Forbidden gap
- Ir3Lu: 0 eV
- lutetium(III) nitride: 1.6 eV